Values from experiment

Researchers measured Ba3GaSb3 (orthorhombic, calculated from X-ray cell) and found that its density is 5.28 g/cm³.
When Be2FeY2Si2O10 (gadolinite, monoclinic, natural mineral) is measured, the density is 4.4 g/cm³.